Laboratory data

## AlSb (zincblende, indirect, 0 K)
Measured results
band gap: 1.6 eV

## Si (bulk, approximate value)
Measured results
band gap: 1.2 eV

## Ga2Se3 (α, sphalerite, indirect)
Measured results
band gap: 2.0 eV

## CuFeO2 (300 K)
Measured results
band gap: 1.6 eV

## PbS (film, direct, epitaxial film strained by substrate, magnetoabsorption, 77 K)
Measured results
band gap: 0.3 eV

## CuInS2 (direct, approximate)
Measured results
band gap: 1.5 eV

## CuGaSe2 (I-42d, direct, A transition, wavelength derivative spectroscopy, 77 K)
Measured results
band gap: 1.7 eV

## PbSe (Fm-3m, NaCl type, direct, 77 K)
Measured results
band gap: 0.2 eV

## Ga0.49In0.51P
Measured results
band gap: 1.9 eV

## HgTlTe2 (tetragonal)
Measured results
band gap: 0.2 eV

## InSb (extrapolated to 0 K, Varshni fit, 0 K)
Measured results
band gap: 0.2 eV

## GaAs (E0 transition; flash-evaporated films and bulk samples, optical measurement, 298 K)
Measured results
band gap: 1.4 eV

## Si (Fd-3m, cubic, 300 K)
Measured results
band gap: 1.1 eV

## GaN (P63mc, wurtzite, direct, approximate, polarisation average, 298 K)
Measured results
band gap: 3.4 eV

## ZnS (direct, mainly room-temperature values)
Measured results
band gap: 3.7 eV

## CdS (P63mc, wurtzite, direct, 300 K)
Measured results
band gap: 2.5 eV

## ZnS (direct)
Measured results
band gap: 3.8 eV

## Si (Fd-3m, diamond, indirect, 300 K)
Measured results
band gap: 1.1 eV

## ZnSiAs2 (I-42d, chalcopyrite, 300 K)
Measured results
band gap: 1.7 eV

## GaSb (zincblende, direct, 0 K)
Measured results
band gap: 0.8 eV

## KGaGe1.37Sn0.63Se6
Measured results
band gap: 2.0 eV

## PbTe (Fm-3m, NaCl type, direct, at L, 300 K)
Measured results
band gap: 0.3 eV

## SiC (polytype with 0% hexagonality)
Measured results
band gap: 2.2 eV

## Li2ZnSnSe4 (monoclinic)
Measured results
band gap: 2.0 eV

## Cu2O (direct, 300 K)
Measured results
band gap: 2.0 eV

## OsSi (P213, cubic FeSi type, 300 K)
Measured results
band gap: 0.3 eV

## Y2O3
Measured results
band gap: 5.5 eV

## In0.84Ga0.16As0.34P0.66 (film, Zn-doped, p-type, LPE layer on InP, 300 K)
Measured results
band gap: 1.1 eV

## GaAs0.55P0.45 (at direct-indirect crossover composition)
Measured results
band gap: 2.0 eV

## InSb (direct, extrapolated to 0 K, electrical, 0 K)
Measured results
band gap: 0.2 eV

## TiO2 (film, sol-gel electrode from ethanol, as prepared)
Measured results
band gap: 3.1 eV

## ZrS2 (indirect, E perpendicular to c, optical transmission, 298 K)
Measured results
band gap: 1.7 eV